{"formula": "NdOBr (P4/nmm, PbFCl type)", "source": "measured", "unit cell": "a = 4.02 Å, c = 7.58 Å"}
{"formula": "SmCo3B2 (P6/mmm, 298 K)", "source": "measured", "unit cell": "a = 5.11 Å"}